Values from experiment

| composition | transition pressure [GPa], lab-measured |
|---|---|
| InP (F-43m, zincblende, first-order structural transition) | 11 |
| GaP (pressure calibration point, 298 K) | 23 |
| InSb (F-43m, zincblende, to Cmcm superstructure, on pressure increase, approximate, 298 K) | 3 |
| Fe (Im-3m, bcc, to hcp, 298 K) | 13 |
| TlS (polycrystal, alpha-NaFeO2 type, to distorted alpha-NaFeO2 type (TlS III)) | 10 |
| H2O (ice I, to ice III, 251.15 K) | 0.21 |
| K (Fm-3m, fcc, to K III (unknown structure), approximate, 298 K) | 20 |
| KCl (Fm-3m, B1 (NaCl), to B2 (CsCl) structure, shock-induced, longitudinal stress) | 2 |
| FeS (orthorhombic, to monoclinic, onset on compression, 298 K) | 9 |
| K2Zn(SO4)2 (solid-solid transition, phases not named, 452 K) | 0.2 |
| GaN (P63mc, wurtzite, to high-pressure phase, structure not determined in this study) | 47 |
| AgNO3 (II-III transition, 473 K) | 3.7 |
| HoDyYGdTb (P63/mmc, hcp, to Sm-type, onset on compression, 298 K) | 4.4 |
| CaCO3 (CaCO3-III, to CaCO3-VI, 298 K) | 17 |
| Sc (Sc-IV, to Sc-V, hP6, 298 K) | 240 |
| Cs (Fm-3m, Cs-II, fcc, to Cs-III, isomorphous fcc) | 4.2 |
| CuInSe2 (I-42d, chalcopyrite, to disordered NaCl, 300 K) | 8 |
| Si (Imma, to simple hexagonal) | 15 |
| KBr (Fm-3m, B1 (rock-salt), to B2 (CsCl type), 298 K) | 1.9 |
| Cd0.64Mn0.36GeAs2 (I-42d, chalcopyrite, rising pressure, to unidentified high-pressure phase, p-type, 298 K) | 4.8 |
| CaCO3 (R-3c, calcite (CaCO3-I), to CaCO3-II, 298 K) | 1.6 |
| Fe2SiO4 (olivine, to spinel, 1473 K) | 6 |
| ZnO (P63mc, wurtzite, to rock salt) | 9.5 |
| AgInSe2 (I-42d, chalcopyrite, to disordered NaCl, 300 K) | 2.4 |